Reported measurements

[measured] KCl (for Pb): activation energy of diffusion = 0.908 eV
[measured] SiC (α, n-type, for Al, along c, 2003 to 2323 K): activation energy of diffusion = 4.9 eV